Laboratory data

According to lab measurements, Th (polycrystal, β, for Mo, 1698 to 1873 K) has an activation energy of diffusion of 216 kJ/mol. In the laboratory, Ni0.53Sb0.47 (polycrystal, γ, for Ni, 860 to 1373 K) shows an activation energy of diffusion of 159 kJ/mol. In the laboratory, Zr (polycrystal, chemical diffusion, 0-4 at.% Ti, for Ti, 1700 to 1953 K) shows an activation energy of diffusion of 261 kJ/mol. According to lab measurements, Fe (α, for Nb, 1053 to 1163 K) has an activation energy of diffusion of 295 kJ/mol. In the laboratory, Fe (Im-3m, bcc, paramagnetic state, for Mo) shows an activation energy of diffusion of 282.6 kJ/mol. According to lab measurements, Au (polycrystal, for Ni, 1153 to 1210 K) has an activation energy of diffusion of 192.6 kJ/mol. In the laboratory, Au (for Fe, 700 to 950 K) shows an activation energy of diffusion of 174 kJ/mol. In the laboratory, Pd (for H) shows an activation energy of diffusion of 22.1 kJ/mol. According to lab measurements, Ag (for Pd, 1009 to 1212 K) has an activation energy of diffusion of 237.6 kJ/mol. According to lab measurements, Fe (α, dilute, below 1800 K, for W) has an activation energy of diffusion of 293 kJ/mol. In the laboratory, Au (9 at.% Ag, for Ag, 1120 to 1270 K) shows an activation energy of diffusion of 159 kJ/mol. According to lab measurements, NiCr2O4 (polycrystal, for Ni, 1133 to 1550 K) has an activation energy of diffusion of 256.7 kJ/mol.